Laboratory data

compound & method & melting point [K] \\
\hline
HgIn2Te4 (defect chalcopyrite, structure assignment marked uncertain) & experiment & 980 \\
Ce (beta, cubic) & experiment & 1080 \\
LaBGeO5 & experiment & 1470 \\
BaSe & experiment & 2050 \\
LuB12 (incongruent) & experiment & 2620 \\
Au (fcc) & experiment & 1330 \\
ZnO (P63mc, wurtzite) & experiment & 2240 \\
CsI & experiment & 894 \\